Researchers measured NaI (5s1/2, for I) and found that its core-level binding energy is 14 eV.

Researchers measured Tm (4s, for Tm) and found that its core-level binding energy is 470.9 eV.

Researchers measured V (M2,3, for V) and found that its core-level binding energy is 38 eV.

When Ce (4d, for Ce) is measured, the core-level binding energy is 109 eV.